compound	bond length (measured) [Å]
Fe (Im-3m, δ, bcc, A2, high-temperature phase, stable above 1665 K, for Fe-Fe)	2.5388